Measured properties

composition	refractive index (experimental)
TiO2 (I41/amd, at 589 nm, anatase, mean of principal indices)	2.524
HfO2 (film, ion-assisted electron-beam evaporated)	2.19
CaMgFe(PO4)2(OH)(H2O)4 (Pbca, at 589 nm, segelerite, middle principal value)	1.635
Ca(IO3)2(H2O)6 (at 530 nm, along b, 298 K)	1.654